According to lab measurements, Zn has a bulk modulus of 69 GPa.
According to lab measurements, CaF2 (Fm-3m, fluorite, isothermal, zero pressure) has a bulk modulus of 81 GPa.
In the laboratory, CaAl2Si2O8 (anorthite, adiabatic) shows a bulk modulus of 91 GPa.
According to lab measurements, Cd (isothermal, 298 K) has a bulk modulus of 47 GPa.
According to lab measurements, LiF (from single-crystal elastic constants, 292 K) has a bulk modulus of 69 GPa.
According to lab measurements, TiBe12 (ceramic) has a bulk modulus of 136 GPa.
In the laboratory, SiO2 (quartz, 3rd-order Birch-Murnaghan fit) shows a bulk modulus of 37 GPa.
According to lab measurements, HgTe (F-43m, zincblende) has a bulk modulus of 43 GPa.
In the laboratory, AlSb (300 K) shows a bulk modulus of 59 GPa.
In the laboratory, Cu (from single-crystal elastic constants, 400 K) shows a bulk modulus of 136 GPa.
In the laboratory, NaAlSi2O6 (jadeite, K' = 4.4, 300 K) shows a bulk modulus of 134 GPa.
According to lab measurements, Cu (from single-crystal elastic constants, 298 K) has a bulk modulus of 137 GPa.
According to lab measurements, Ti0.751Nb0.219Zr0.02Ta0.007O0.003 (Im-3m, β (bcc)) has a bulk modulus of 119 GPa.
In the laboratory, Al2SiO5 (Pnnm, andalusite) shows a bulk modulus of 159 GPa.
According to lab measurements, Mn3O4 has a bulk modulus of 137 GPa.
In the laboratory, Tb shows a bulk modulus of 40 GPa.